Measured properties

Be (293 K) by measurement -> transverse speed of sound 8.85 km/s
H2O (ice) by measurement -> transverse speed of sound 1.98 km/s
MgO (particle motion along [1-10], along [001], 296 K) by measurement -> transverse speed of sound 6.5954 km/s
SrO (Fm-3m, rock salt, Hill average from single-crystal constants, 298 K) by measurement -> transverse speed of sound 3.423 km/s
Ag (polycrystal, 293 K) by measurement -> transverse speed of sound 1.59 km/s
TiO2 (P42/mnm, polycrystal, rutile, Hill average from single-crystal data) by measurement -> transverse speed of sound 5.14 km/s
Cu by measurement -> transverse speed of sound 2.28 km/s
TlBr (Pm-3m, CsCl type, Hill average of single-crystal constants, 298 K) by measurement -> transverse speed of sound 1.096 km/s
Pd (quasi-isotropic, 298 K) by measurement -> transverse speed of sound 1.958 km/s
ZnS (F-43m, sphalerite) by measurement -> transverse speed of sound 2.81 km/s